Table 7. Energy gap of some solids
Material	$E_g$ (eV)
NaBa4Ge3S10Cl	3.49
Nb2CCl2	0